Laboratory data

| composition | heat of fusion [kcal/mol], measured |
|---|---|
| Ba | 1.8 |
| Te (hexagonal (trigonal symmetry)) | 4.3 |
| EuCl3 | 12 |
| WOF4 | 2.3 |